Measurements on Mg21Ag79 (3d5/2, for Ag) yield a core-level binding energy of 368.3 eV.